Al2O3 (α) | lab-measured | heat capacity 85.5 J/(mol K)
Zn (293 K) | lab-measured | heat capacity 25.74 J/(mol K)
Re (P63/mmc, hexagonal close-packed, 293 K) | lab-measured | heat capacity 25.1 J/(mol K)
CdO (298 K) | lab-measured | heat capacity 43 J/(mol K)